[experimental] Mg(IO3)2(H2O)4: unit cell = a = 8.506 Å, b = 6.636 Å, c = 8.331 Å